composition, source, optical gap [eV]
"C60 (film, fullerene C60, as-deposited, largely amorphous film, photothermal deflection spectroscopy)", measured, 1.7
"Y2O3 (film, cubic, Sm and Li doped, nanocrystalline, about 50 nm crystallites, optical absorption)", measured, 5.5
WSe2 (monolayer), measured, 1.6
"ZnO (film, ZnS film oxidised in air at 400 C)", measured, 3.2
"InAs (direct, 300 K)", measured, 0.4
"CdS (powder, direct-gap Tauc plot, UV-Vis diffuse reflectance)", measured, 2.2
"TiO2 (amorphous, direct transitions)", measured, 3.8
"Fe2O3 (R-3c, film, hematite, UV-vis Tauc plot)", measured, 2.1
"AlN (P63mc, wurtzite, lowest free exciton transition energy, E parallel to c, not corrected for exciton binding, spectroscopic ellipsometry, along c, 298 K)", measured, 6.0
"Ag2S (direct, bulk form)", measured, 1.0
"BiOCl (powder, absorption edge, nanosheets 20-30 nm thick, UV-Vis diffuse reflectance, 298 K)", measured, 3.4
"ZnS (coarse-grained, optical absorption)", measured, 3.7
"ZnO (film, doped with 5% Al)", measured, 3.4
"Bi2O3 (film, polycrystalline film, optical absorption, 77 K)", measured, 3.1
"CdS (film, cubic, chemical bath film, annealed in H2 at 300 C, UV-visible transmission)", measured, 2.3
"BN (cubic, lowest observed transition)", measured, 6.4
"CdO (polycrystal, indirect, degenerate n-type, annealed at 700 C, photocurrent spectroscopy)", measured, 0.9
"Na0.99K0.01NbO3 (powder, orthorhombic, direct allowed Tauc fit, UV-visible absorption)", measured, 3.5
"WO3 (film, indirect, annealed at 600 °C, Tauc plot)", measured, 2.8
"TiO2 (film, direct allowed Tauc fit, sol-gel, annealed at 500 C, Tauc plot)", measured, 3.6
"SrMg3SiN4 (I41/a, tetragonal, UCr4C4-type)", measured, 3.9
"In2Te3 (α, optical, 0 K)", measured, 1.1
"NaTaO3 (powder, perovskite, direct gap, hydrothermal powder of about 100 nm cubes, diffuse reflectance Tauc plot)", measured, 4.0
"ZnO (film, 9e+20 carriers per cm³, Al-doped, cathodic arc film)", measured, 3.4